Laboratory data

| formula | electron affinity [eV], measured |
|---|---|
| K3Sb | 1.5 |
| GaP ((100) face, cleaned and annealed surface) | 3.4 |
| Cu2S | 4.25 |
| CuInSe2 (chalcopyrite) | 4.15 |
| Te (298 K) | 4.44 |
| SiC (α (hexagonal)) | 3.3 |
| GaAs (undoped, 300 K) | 4.07 |
| SiO2 (amorphous, film, thermal oxide) | 1 |